In the laboratory, Al (293 K) shows a linear thermal expansion coefficient of 22.3 10⁻⁶/K.

According to lab measurements, Al2O3 (along c, 800 K) has a linear thermal expansion coefficient of 7.99 10⁻⁶/K.

In the laboratory, YBa2Cu3O6.95 (along c, 150 to 300 K) shows a linear thermal expansion coefficient of 15.7 10⁻⁶/K.

According to lab measurements, CsLa2Ti2NbO10 (P4/mmm, powder, Dion-Jacobson layered perovskite, tetragonal, along c, 313 to 1073 K) has a linear thermal expansion coefficient of 11.9 10⁻⁶/K.

In the laboratory, Mg0.9Fe0.1SiO3 (perovskite, along a, 100 to 250 K) shows a linear thermal expansion coefficient of 5.8 10⁻⁶/K.

According to lab measurements, Ag (at STP) has a linear thermal expansion coefficient of 19 10⁻⁶/K.

According to lab measurements, Mg (P63/mmc, hcp, 293 to 473 K) has a linear thermal expansion coefficient of 27 10⁻⁶/K.

According to lab measurements, ThO2 (cubic) has a linear thermal expansion coefficient of 9.5 10⁻⁶/K.